{"formula": "Cu0.854Zn0.146 (polycrystal, 85 wt% Cu, 293 K)", "source": "lab-measured", "resistivity [μΩ cm]": 4.54}
{"formula": "Cd (electrical conductivity, 513 K)", "source": "lab-measured", "resistivity [μΩ cm]": 13.7}
{"formula": "Yb (293 K)", "source": "lab-measured", "resistivity [μΩ cm]": 25.1}
{"formula": "W (1300 K)", "source": "lab-measured", "resistivity [μΩ cm]": 33.66}